Measured properties

La0.8Ba0.2MnO3 (perovskite) by measurement -> magnetic order ferromagnetic
Mn1.9Cr0.1Sb0.95In0.05 (P4/nmm, Cu2Sb type, below first-order transition to ferrimagnetic state) by measurement -> magnetic order antiferromagnetic